{"formula": "MgAlBO4 (Pnma, at 589 nm, sinhalite, middle principal value)", "source": "experimental", "refractive index": 1.697}